Researchers measured Ca2B5O9(OH)(H2O) (Cc, tyretskite, monoclinic polytype, X-ray density from cell) and found that its density is 2.641 g/cm³.

Researchers measured CeO2 (cubic, 296 K) and found that its density is 7.132 g/cm³.

Researchers measured Gd3Al5O12 (Ia-3d, garnet, theoretical (X-ray) density) and found that its density is 5.97 g/cm³.

When MgSiF6(H2O)6 (trigonal) is measured, the density is 1.79 g/cm³.

Researchers measured Ta2O5 (α) and found that its density is 8.53 g/cm³.

When Cu2HgSnTe4 (tetragonal, directly measured density) is measured, the density is 6.66 g/cm³.

Researchers measured CaSO4 (β-anhydrite III) and found that its density is 2.48 g/cm³.

When UO2(IO3)2 (orthorhombic) is measured, the density is 5.2 g/cm³.

When NdVO3 (perovskite, from unit-cell volume) is measured, the density is 6.868 g/cm³.

When BaFe2O4 (Cmc21, orthorhombic, X-ray density) is measured, the density is 4.806 g/cm³.

Researchers measured Y2.97Nd0.03Al5O12 and found that its density is 4.56 g/cm³.

When Al2O3 (ceramic, 99.8% Al2O3, bulk density of sintered ceramic) is measured, the density is 3.96 g/cm³.

When PbAs2S4 (P21/c, sartorite, directly measured, natural mineral) is measured, the density is 5.1 g/cm³.

When CaCN2 (given as specific gravity) is measured, the density is 2.3 g/cm³.

Researchers measured ZnS (F-43m, polycrystal, zincblende, CVD multispectral grade) and found that its density is 4.09 g/cm³.

When V5S8 (C2/m, F2/m setting) is measured, the density is 3.9 g/cm³.

Researchers measured CaF2 (Eu-activated scintillator) and found that its density is 3.18 g/cm³.

Researchers measured CoSbTe (marcasite type, 298 K) and found that its density is 8.11 g/cm³.

Researchers measured Cu3Al4(PO4)3(OH)9(H2O)4 (zapatalite) and found that its density is 3.02 g/cm³.

Researchers measured ZnSiP2 (I-42d, chalcopyrite) and found that its density is 3.35 g/cm³.

When Ca2SiO4 (P21/c, β (larnite)) is measured, the density is 3.31 g/cm³.

When LuTaO4 is measured, the density is 9.75 g/cm³.

When AgGaGe3S8 (orthorhombic) is measured, the density is 3.4971 g/cm³.

Researchers measured Mg5(BO3)3F (Pnma, calculated from X-ray cell) and found that its density is 3.1 g/cm³.

When Ca3Al2Si3O12 (grossularite, 298 K) is measured, the density is 3.595 g/cm³.

When Mg(BH4)2 (Ia-3d, γ) is measured, the density is 0.5431 g/cm³.

Researchers measured KF and found that its density is 2.505 g/cm³.

When BaFe0.5W0.5O3 (perovskite, from unit-cell volume) is measured, the density is 7.534 g/cm³.

When NaAlO2 (β) is measured, the density is 2.74 g/cm³.

Researchers measured NaI and found that its density is 3.66 g/cm³.

When KCr(SO4)2(H2O)12 is measured, the density is 1.84 g/cm³.

When LiAlSi2O6 (spodumene, 298 K) is measured, the density is 3.19 g/cm³.